Values from experiment

compound	magnetic order (lab-measured)
Ce0.4La0.6Ru2Si2 (I4/mmm, ThCr2Si2 type)	antiferromagnetic
MnWO4 (commensurate AF1 ground state, below T3)	antiferromagnetic
CeB6 (coexists with antiferroquadrupolar order, zero field)	antiferromagnetic
Cr5Te6	ferromagnetic
Tl0.8Fe1.6Se2 (245-type, Fe-vacancy-ordered ThCr2Si2 type)	antiferromagnetic
TbPdSn	antiferromagnetic
NdFe12B6 (R-3m, SrNi12B6 type)	ferromagnetic
CaCu3Ti4O12 (AA'3B4O12 ordered perovskite, G-type)	antiferromagnetic
Fe7S8 (C2/c, monoclinic pyrrhotite)	ferrimagnetic
GdBa2Cu3O7 (Gd moments, slightly oxygen deficient)	antiferromagnetic
Fe7Se8 (3c)	ferrimagnetic
NdNiO3 (film)	antiferromagnetic
MnCoSi (Pnma, TiNiSi type, helical)	antiferromagnetic
Sr2IrO4 (canted, with weak ferromagnetic component)	antiferromagnetic
CoCl2 (hexagonal layered)	antiferromagnetic
Fe2O3 (hematite, weak parasitic ferromagnetism)	antiferromagnetic
FeF3 (pyrochlore, non-collinear, four sublattices at 109 degrees)	antiferromagnetic
K5V3F14 (chiolite type)	ferrimagnetic
Ba0.4Nd0.6CoO3 (polycrystal, tetragonal)	ferromagnetic
MnO2 (P42/mnm, β, helical)	antiferromagnetic
Co2HfAl	ferromagnetic
FeF3 (pyrochlore)	antiferromagnetic
Au4V (I4/m, Ni4Mo type)	ferromagnetic
CeRu2Si1.7Ge0.3 (I4/mmm, ThCr2Si2 type)	antiferromagnetic
KFe1.5Se2 (122 structure, rhombic Fe-vacancy order, stripe order)	antiferromagnetic
Mn1.90Co0.10Sb (P4/nmm, Cu2Sb type, below exchange inversion, ferrimagnetic above)	antiferromagnetic
La0.65Ca0.35MnO3	ferromagnetic
C6Eu (stage-1 graphite intercalation compound, triangular in-plane spin arrangement, zero field)	antiferromagnetic
BaFe2Se3 (Pnma, block-type, Fe4 ferromagnetic units)	antiferromagnetic
CeCo(In0.9Cd0.1)5 (coexists with superconductivity)	antiferromagnetic
FeO(OH) (lepidocrocite (γ), collinear, moments parallel to c)	antiferromagnetic
Rb2CuBr4(H2O)2 (P42/mnm, K2CuCl4·2H2O type)	ferromagnetic